Reported measurements

- Yb3Al5O12 (garnet): density (experimental) 6.62 g/cm³
- MgCO3(H2O)3 (nesquehonite): density (experimental) 1.9 g/cm³
- SiF4 (I-43m): density (experimental) 2.18 g/cm³
- Ni0.8059Fe0.1694Mo0.0247: density (experimental) 8.74 g/cm³